Laboratory data

Q: What density has been measured for K2SiF6 (cubic hieratite)?
A: 2.7 g/cm³.

Q: What density has been measured for InI (orthorhombic)?
A: 5.32 g/cm³.

Q: What density has been measured for KAlSi2O6 (leucite)?
A: 2.5 g/cm³.

Task: give the experimental result for Mg2SiO4 (forsterite, X-ray density).
Answer: density 3.222 g/cm³